Reported measurements

[experimental] RbH2PO4 (maximum, far below the Curie point, along c): spontaneous polarisation = 5.6 μC/cm²
[experimental] LiNbO3: spontaneous polarisation = 75 μC/cm²
[experimental] LiTaO3 (approximate value at 0 K, 0 K): spontaneous polarisation = 50 μC/cm²
[experimental] RbH2PO4 (below Curie temperature): spontaneous polarisation = 5.6 μC/cm²